Reported measurements

compound, source, unit cell
"Ni10P3Sn5 (T3, triclinic Ni10P3Sn5 type)", experimental, c = 10.086 Å
"MoNi4 (I4/m, D1a)", experimental, "a = 5.683 Å, c = 3.592 Å"
CsIO3 (monoclinic), experimental, "a = 6.613 Å, b = 6.613 Å, c = 4.676 Å"
"CeAs (Fm-3m, NaCl structure)", experimental, a = 6.086 Å